Measured properties

composition	band gap (measured) [eV]
GaAs0.97N0.03 (approximate value, N content about 3%)	1.0
Sb2S3	1.5